Reported measurements

Experiments find that LiNbO3 (R3c, stoichiometric composition, 298 K) has a unit cell of a = 5.15 Å, c = 13.86 Å.

Experiments find that Al72.2Ni10Co17.8 (decagonal quasicrystal, basic Co-rich, rounded period along tenfold axis, along c) has a unit cell of c = 8 Å.